formula & method & superconducting temperature [K] \\
\hline
BaHg (Pm-3m, CsCl type) & experiment & 2.3 \\
Y0.9Au0.1C1.30 (A2C3 structure, cubic) & experiment & 10 \\
NbN (film, approximate, high-resistivity granular thin film, about 20 nm) & experiment & 7.2 \\
B0.0053C0.9947 (film, diamond, zero resistance, boron-doped diamond 0.53% B, (111)-oriented film) & experiment & 4.2 \\